Measured properties

Experiment gives CoO (chemical diffusion coefficient, Li-doped x=5.13e-3, in air, for Co, 1373 K) a diffusion coefficient of 8e-07 cm²/s.
Experiment gives CoTe (polycrystal, γ, for Co, 1078 K) a diffusion coefficient of 1.5e-07 cm²/s.
Experiment gives Co0.95Ga0.0333O (polycrystal, tracer diffusion, 90-95% dense, for Ga, 1783 K) a diffusion coefficient of 1.71e-07 cm²/s.
Experiments find that Fe (α, dilute solid solution, for W, 1073 K) has a diffusion coefficient of 1e-12 cm²/s.
Experiment gives MgO (for Fe, 1523 K) a diffusion coefficient of 5e-10 cm²/s.
Experiments find that Cu0.9025Zn0.0975 (interdiffusion, 10 wt% Zn, for Zn, 1023 K) has a diffusion coefficient of 5.5e-10 cm²/s.
Experiment gives SiC (effective, fast branch, for Be, 2073 K) a diffusion coefficient of 2e-09 cm²/s.
Experiment gives Fe (Im-3m, bcc, for N, 1173 K) a diffusion coefficient of 2.3e-06 cm²/s.